Consider PdP₂, which has a band gap of 0.65 eV.

Another example is ZnSnP₂ (chalcopyrite), with a band gap of approximately 1.66 eV.

BaOs₄P₁₂ is a metal (E_g = 0 eV).

LaZnPO has a 1.5 eV band gap.